SrGeOSe2 has a 3.16 eV band gap. CsInSe2 has a band gap of 2.81 eV.